Cd2P3I (powder) by measurement -> monoclinic angle β 99.8 °
Tl(UO2)(HSeO3)(SeO3) (P21/n setting) by measurement -> monoclinic angle β 97.269 °